Fe0.94O (from jump frequency at two temperatures, for Fe, 1074 to 1173 K) by measurement -> activation energy of diffusion 140 kJ/mol